Measured properties

Researchers measured Al2Se3 (P63mc, wurtzite) and found that its unit cell is a = 3.899 Å, c = 6.3 Å.

When BaCl2 (PbCl2 type (C23)) is measured, the unit cell is a = 7.865 Å, b = 4.731 Å, c = 9.421 Å.

When NiCrO3 (rhombohedral) is measured, the unit cell is a = 4.925 Å, c = 13.504 Å.

When PdLi2P2O7 is measured, the unit cell is a = 12.856 Å, b = 7.495 Å, c = 5.812 Å.

When P (black, orthorhombic A16, 298 K) is measured, the unit cell is a = 3.32 Å, b = 4.39 Å, c = 10.52 Å.

When YBa1.7Sr0.3Cu3O7 (ceramic, orthorhombic distorted perovskite, oxygen content 7-y, y not determined; sintered in O2) is measured, the unit cell is a = 3.823 Å, b = 3.885 Å, c = 11.654 Å.

Researchers measured GeS (black phosphorus type) and found that its unit cell is a = 10.47 Å, b = 4.297 Å, c = 3.641 Å.

When DyFe5.6Al6.4 (I4/mmm, ThMn12 type) is measured, the unit cell is c = 4.96 Å.